Reported measurements

formula, source, hyperfine field [T]
"FeF3 (saturation value at zero temperature, for Fe, 0 K)", lab-measured, 62